Gap
- TiBe2: 0 eV
- BeO: 10.6 eV
- BeTe: 2.8 eV
- BeSe: 4.2 eV